Values from experiment

Zn (P63/mmc, hcp, 293 K) was studied experimentally, and its heat capacity equals 26 J/(mol K).
As measured, Cd (near room temperature) is found to have a heat capacity of 26 J/(mol K).
As measured, Pt (fcc, 300 K) is found to have a heat capacity of 26 J/(mol K).
Sn (Fd-3m, α (grey tin), mean over 8 to 13 C, 281 to 286 K) was studied experimentally, and its heat capacity equals 24 J/(mol K).
W (0.14% impurities, 288 to 366 K) was studied experimentally, and its heat capacity equals 26 J/(mol K).
As measured, Fe (bcc, 293 K) is found to have a heat capacity of 26 J/(mol K).
Ge was studied experimentally, and its heat capacity equals 23 J/(mol K).
As measured, CaSO4(H2O)2 (gypsum (selenite), 298 K) is found to have a heat capacity of 186 J/(mol K).